Rb4CuSb2Cl12
Energy gap: 0.9 eV

Pb4SCl6
Energy gap: 2.5 eV